Reported measurements

| compound | density [g/cm³], measured |
|---|---|
| B (α-B) | 2.46 |
| LiTaO3 | 7.46 |
| HfB2 (theoretical specific gravity) | 11.2 |
| PbAl3(PO4)(SO4)(OH)6 (hinsdalite, rhombohedral, calculated from X-ray cell) | 4.06 |
| ZrC (cubic, 293 K) | 6.73 |
| Ca3Cr2Si3O12 (Ia-3d, uvarovite, 298 K) | 3.851 |
| UN (fcc, theoretical density) | 14.3 |
| In2Sb4Te3 (experimental density) | 5.71 |
| Pu (ε, phase stable 478-670 C) | 16.51 |
| LaSi | 5.43 |
| Mg2Sn (Fm-3m, antifluorite) | 3.57 |
| KAlSi3O8 (orthoclase, natural mineral, given as specific gravity) | 2.56 |
| Ti0.596Nb0.404 (bcc, annealed 65 h at 1700 C) | 6.189 |
| CaCO3 (R-3c, calcite, Iceland spar) | 2.71 |
| Na2S2O6(H2O)2 (Pnma) | 2.18 |
| Na8B18Se18 (P21/c, x-ray density, 298 K) | 3.288 |
| GaTe (1050 K) | 5.317 |
| Tl2O3 (Ia-3, Mn2O3 type (D5_3), 273 K) | 10.038 |
| Ag1.18Cu0.82S (mckinstryite, directly measured) | 6.61 |
| KAlSi3O8 (microcline, mean value for mineral) | 2.55 |
| Fe3O4 (magnetite, mineral, specific gravity) | 5.2 |
| VN (Fm-3m, B1) | 6 |
| InAsO4(H2O)2 (Pbca, yanomamite) | 3.876 |
| Dy (P63/mmc, hcp) | 8.551 |
| Lu3Al5O12 (garnet) | 6.7 |
| B (printed as specific gravity) | 2.29 |
| Tb (hexagonal) | 8.2294 |
| Y (given as specific gravity, 298 K) | 4.46 |
| NaK2GaAs2 (X-ray density) | 3.25 |
| Ni49Fe29P14B6Si2 (amorphous) | 7.65 |
| NpCl3 (given as specific gravity) | 5.58 |
| ZnS (cubic) | 4.08 |